Reported measurements

H2O (ice, approximate value, at 0 °C) | experimental | heat of fusion 6 kJ/mol
Al2Cu | experimental | heat of fusion 37.8 kJ/mol